Values from experiment

Researchers measured Rb (standard enthalpy of atomization, 298 K) and found that its cohesive energy is 80.9 kJ/mol.

When C (enthalpy of formation of monatomic gas at 298 K, 298 K) is measured, the cohesive energy is 716.7 kJ/mol.

Researchers measured Se (enthalpy of atomisation at 298 K, 298 K) and found that its cohesive energy is 227.2 kJ/mol.

When Cu (enthalpy of atomization at 25 C, 298 K) is measured, the cohesive energy is 341 kJ/mol.

Researchers measured Sc (heat of sublimation) and found that its cohesive energy is 378 kJ/mol.

When Al (heat of sublimation at 298 K, 298 K) is measured, the cohesive energy is 326 kJ/mol.

Researchers measured VO and found that its cohesive energy is 1195 kJ/mol.

When Y (enthalpy of atomization) is measured, the cohesive energy is 431 kJ/mol.

Researchers measured C (Fd-3m, diamond) and found that its cohesive energy is 710.6 kJ/mol.

When Sr (sublimation enthalpy to atoms) is measured, the cohesive energy is 164 kJ/mol.

When La (standard atomisation enthalpy) is measured, the cohesive energy is 427 kJ/mol.

When Cu (enthalpy of atomisation) is measured, the cohesive energy is 341 kJ/mol.